Ag2SO4 | measured | melting point 656 °C
InP (congruent, under about 21 atm phosphorus vapour) | measured | melting point 1058 °C
NOBr (solid) | measured | melting point -55.5 °C
Au0.9Pt0.1 | measured | melting point 1150 °C